Laboratory data

| formula | unit cell, experimental |
|---|---|
| La1.89Ca1.20Cu1.91O6 (La2126) | a = 3.823 Å, c = 19.41 Å |
| Nb2O5 (P (η), tetragonal) | a = 3.896 Å, c = 25.43 Å |
| DyAsO4 (I41/amd, zircon type) | a = 7.074 Å, c = 6.307 Å |
| Tc (P63/mmc, hcp) | c = 4.391 Å |
| K2ReBr6 (Fm-3m, K2PtCl6 type) | a = 10.385 Å |
| Li15Cr2N9 (P4/ncc, fluorite-derived) | a = 10.233 Å, c = 9.389 Å |
| GdMn2 (P63/mmc, MgZn2 type (C14)) | a = 5.447 Å, c = 8.893 Å |
| AgPbCu2Bi5S10 (cupropavonite) | a = 13.45 Å, b = 4.02 Å, c = 33.06 Å |
| Li4RhH4 (I4/m, tetragonal) | a = 6.338 Å, c = 4.113 Å |
| Ce3S4 (I-43d, Th3P4 type) | a = 8.625 Å |
| BaSO4 (barite, 298 K) | a = 8.848 Å, b = 5.441 Å, c = 7.132 Å |
| AgZnF3 (Pm-3m, cubic perovskite) | a = 3.98 Å |
| AgZn3 (P63/mmc, A3) | a = 2.81 Å, c = 4.42 Å |
| CoGa2O4 (Fd-3m, partly inverse spinel, inversion parameter 0.45) | a = 8.307 Å |
| Ca10.01(PO4)6.03(OH)0.32(CO3)0.81 (A-type carbonate apatite) | a = 9.539 Å, c = 6.865 Å |
| V2O5 (film) | b = 4.36 Å |